Experiment gives Al2SiO5 (sillimanite) an elastic constant C23 of 159 GPa.